compound & method & unit cell \\
\hline
YbTm2Se4 (β, Yb3S4 type) & experiment & a = 13 Å, b = 13.4 Å, c = 4 Å \\